Values from experiment

compound & method & hyperfine field [kOe] \\
\hline
Fe80Co20 (bcc, crystalline phase in crystallized Metglas 2605 CO, about 20% Co, for Fe) & experiment & 370 \\
Gd (negative sign, for Gd) & experiment & 350 \\
Pd3Fe (mean field, highest degree of atomic order studied, for Fe) & experiment & 294 \\
Fe (57Fe, field negative in sign, approximate, for Fe, 298 K) & experiment & 330 \\
Fe2O3 (α, dilute Sn4+ dopant, above Morin temperature, for Sn, 293 K) & experiment & 123 \\
Ho0.81Lu0.19 (low temperature, in 37.2 kOe applied field, for Ho) & experiment & 6824 \\
Fe3O4 (magnetite, octahedral B site, natural near-stoichiometric magnetite in ore, for Fe) & experiment & 453 \\
Fe2O3 (R-3c, powder, α (hematite), hematite phase in coal ash prepared at 750 °C in air, for Fe) & experiment & 515 \\
CaFe3O5 (Cmcm, iron(II) site, for Fe, 90 K) & experiment & 262 \\
Fe4N (face-centre Fe_B site, unresolved average, for Fe, 298 K) & experiment & 215 \\
EuS (151Eu, Eu2+, for Eu, 4.2 K) & experiment & 331 \\
ZnCr2O4 (dilute Fe probe; value for 0 K, for Fe, 0 K) & experiment & 130 \\
Fe (at dilute 191Ir impurity in iron metal, for Ir) & experiment & 1557 \\
Ni (for Ni, 4.2 K) & experiment & 75 \\
Gd2Fe17 (for Gd, 4.2 K) & experiment & 206 \\
MnNiSb (for Sb, 297 K) & experiment & 276.7 \\